Experiment gives Sb2S3 (orthorhombic) a melting point of 823.15 K. Experiment gives Na2KP3O9 (congruent) a melting point of 832 K. Experiment gives Na4P2O7 a melting point of 1243 K. Experiments find that TlF has a melting point of 595.4 K. Experiment gives Ne (solid) a melting point of 24.6 K. Experiment gives TiO2 (tetragonal (γ)) a melting point of 2143 K. Experiment gives Ni a melting point of 1714 K. Experiment gives FePt (approximate value) a melting point of 1830 K. Experiment gives Rb9O2 (P21/m) a melting point of 313 K. Experiments find that B (approximate) has a melting point of 2350 K. Experiments find that Ar (cubic, triple point, solid-liquid coexistence) has a melting point of 83.81 K. Experiment gives PoBr2 a melting point of 543.15 K. Experiment gives K2SO4 (hexagonal) a melting point of 1347 K. Experiments find that Pd (cubic) has a melting point of 1827 K. Experiments find that TaC has a melting point of 4155 K. Experiment gives Ar (solid, at 760 Torr) a melting point of 83.7 K. Experiments find that Yb (β, cubic) has a melting point of 1097 K. Experiments find that TlNO3 has a melting point of 480 K. Experiments find that Ta9Si2 has a melting point of 2783 K. Experiment gives CdGeP2 (I-42d, chalcopyrite, approximate) a melting point of 1060 K. Experiments find that SO3 has a melting point of 290 K. Experiment gives F5TeOSO2Cl a melting point of 204 K. Experiments find that H2O (ice, ambient pressure) has a melting point of 273 K. Experiment gives TiC a melting point of 3405 K.